Experimental results

By experiment, one obtains for KCu2(H3O2)(SO4)2 a unit cell of a = 8.955 Å, b = 6.265 Å, c = 7.628 Å.